Reported measurements

Experiment gives PbS (band edge, longitudinal, 4 K) a hole mass of 0.1 m_e. Experiment gives GaN (300 K) a hole mass of 0.74 m_e. Experiment gives PbS (Fm-3m, halite) a hole mass of 0.1 m_e. Experiments find that Mg2Si (Fm-3m) has a hole mass of 0.87 m_e. Experiment gives Cd3P2 (P42/nmc, tetragonal) a hole mass of 0.5 m_e. Experiment gives Si (rounded to two digits, light holes, 298 K) a hole mass of 0.16 m_e. Experiments find that PbS (p-type, band edge, L-point ellipsoid, transverse, 1.2 to 4.2 K) has a hole mass of 0.075 m_e. Experiment gives CdTe (F-43m, zincblende, heavy holes) a hole mass of 0.72 m_e.